Values from experiment

By experiment, one obtains for GaAs (double acceptor, 0/- transition, for Ga antisite) a defect level above the valence band of 0.077 eV.

By experiment, one obtains for Ge (double acceptor, second level, for Cd) a defect level above the valence band of 0.16 eV.

By experiment, one obtains for Ge (donor, for Au) a defect level above the valence band of 0.05 eV.

By experiment, one obtains for GaAs (acceptor, Ga site, for Cu) a defect level above the valence band of 0.14 eV.

Measurements on Al0.76Ga0.24As (acceptor, apparent thermal activation energy for hole emission, T^2-corrected, not corrected for capture cross section, for Fe) yield a defect level above the valence band of 0.72 eV.

Measurements on Ge (for Pd) yield a defect level above the valence band of 0.22 eV.

Measurements on GaAs (donor, one of two charge states, for EL2 defect (As antisite related)) yield a defect level above the valence band of 0.52 eV.

By experiment, one obtains for CdSe (single donor (0/+), for Ni) a defect level above the valence band of 0.3 eV.

Measurements on GaAs (double donor, lower level, for As antisite on Ga site) yield a defect level above the valence band of 0.5 eV.

By experiment, one obtains for GaAs (second acceptor level, substitutional on Ga site, for Cu) a defect level above the valence band of 0.46 eV.

By experiment, one obtains for Si (bistable, one of two configurations, for Au-Cu pair) a defect level above the valence band of 0.42 eV.

By experiment, one obtains for SiC (6H, acceptor, deep boron D centre, for B-C vacancy pair) a defect level above the valence band of 0.55 eV.

Measurements on GaP (acceptor, for Cd, 300 K) yield a defect level above the valence band of 0.092 eV.

Measurements on GaAs (acceptor, for As vacancy) yield a defect level above the valence band of 0.12 eV.

Measurements on Ge (acceptor, low concentration, for Pt) yield a defect level above the valence band of 0.04 eV.

Measurements on ZnO (acceptor, approximate, from donor-acceptor pair recombination, for Li) yield a defect level above the valence band of 0.3 eV.

Measurements on Si (acceptor, one of two deep levels, for O) yield a defect level above the valence band of 0.41 eV.

By experiment, one obtains for Sn (gray, α, acceptor, for Al) a defect level above the valence band of 0.005 eV.

Measurements on Si ((+/0) transition, after 20 MeV Br ion then 110 keV electron irradiation, for interstitial carbon-interstitial oxygen pair) yield a defect level above the valence band of 0.37 eV.

Measurements on CdTe (acceptor, first ionization transition, for Cd vacancy-O_Te pair) yield a defect level above the valence band of 0.06 eV.

Measurements on SiC (F-43m, 3C, acceptor, shallow level, for B) yield a defect level above the valence band of 0.3 eV.

By experiment, one obtains for Si (acceptor, atomic configuration uncertain, for Pd) a defect level above the valence band of 0.34 eV.

By experiment, one obtains for Ge (double acceptor, second ionization level, for Zn) a defect level above the valence band of 0.09 eV.

Measurements on GaN (Fe3+/Fe2+ charge transition, Ga site, for Fe) yield a defect level above the valence band of 2.9 eV.